According to lab measurements, Ba0.5Sr0.5TiO3 (film, at 800 nm) has a refractive index of 2.
According to lab measurements, Li2B4O7 (at 1529.58 nm, along c, 298 K) has a refractive index of 1.5.